Measurements on Hf0.008Zr0.992TiO4 (ceramic, low-temperature form, at 7.94 MHz, 98% dense) yield a static permittivity of 39.
By experiment, one obtains for ZnS (polycrystal, Irtran 2, at 8.5-12 GHz) a static permittivity of 8.